Laboratory data

compound, source, density [g/cm³]
HoB6, measured, 5.52
"Pb (fcc, bulk metal)", measured, 11.3